Values from experiment

## FeS2 (Pnnm, marcasite)
Lab-measured results
Vickers hardness: 1600 kgf/mm²